Measured properties

When VN (293 K) is measured, the unit cell is a = 4.136 Å. Researchers measured H2O (P63/mmc, ice Ih, 100 K) and found that its unit cell is a = 4.497 Å, c = 7.32 Å. Researchers measured Rb2Mo6Cl14 and found that its unit cell is a = 18.9 Å, b = 14.8 Å, c = 9.2 Å. When Hg3Te2O (cubic) is measured, the unit cell is a = 6.48 Å. When Nb (298 K) is measured, the unit cell is a = 3.299 Å. Researchers measured PrBi (Fm-3m, NaCl type (B1)) and found that its unit cell is a = 6.45 Å. When Th (α, fcc) is measured, the unit cell is a = 5.087 Å. Researchers measured Bi (hexagonal axes, 298 K) and found that its unit cell is a = 4.546 Å, c = 11.862 Å. Researchers measured MoO3(H2O)0.3333 (orthorhombic) and found that its unit cell is a = 7.697 Å, b = 12.647 Å, c = 7.338 Å. When Co(NH3)6(SeO4)I (K2PtCl6 type) is measured, the unit cell is a = 10.79 Å. Researchers measured RuP (MnP type) and found that its unit cell is a = 6.132 Å, b = 5.531 Å, c = 3.174 Å. Researchers measured Na6K2Si6Al6O24(SO4)(H2O)2 (P63, pitiglianoite) and found that its unit cell is a = 22.121 Å, c = 5.211 Å. Researchers measured Mn0.983Co1.017Si (TiNiSi type, 298 K) and found that its unit cell is a = 5.861 Å, b = 3.699 Å, c = 6.874 Å. When PdTe2 (P-3m1, polycrystal, CdI2 type) is measured, the unit cell is a = 4.036 Å, c = 5.13 Å. Researchers measured K0.50CoO2 (powder, rhombohedral, AABBCC oxygen packing) and found that its unit cell is a = 2.829 Å, c = 18.46 Å. Researchers measured (Cl2AlNPCl3)2 (triclinic) and found that its unit cell is a = 7.191 Å, b = 8.435 Å, c = 8.574 Å. When Fe5(SO4)6(OH)2(H2O)20 (copiapite) is measured, the unit cell is a = 7.337 Å, b = 18.76 Å, c = 7.379 Å. When CeBiSe3 (cubic) is measured, the unit cell is a = 8.81 Å. Researchers measured CuFeTiO4 (tetragonal) and found that its unit cell is a = 8.37 Å, c = 8.78 Å. Researchers measured CeO2 (Fm-3m, powder, fluorite) and found that its unit cell is a = 5.413 Å. Researchers measured Ba3Co2Fe24O41 (Z-type hexaferrite) and found that its unit cell is a = 5.88 Å, c = 52.31 Å. Researchers measured As0.709Sn0.291 (R-3m, A7) and found that its unit cell is a = 3.77 Å, c = 10.89 Å. When CaFe2As2 (tetragonal) is measured, the unit cell is a = 3.887 Å. When Mg0.516Al0.484 (I-43m, A12 (γ)) is measured, the unit cell is a = 10.448 Å.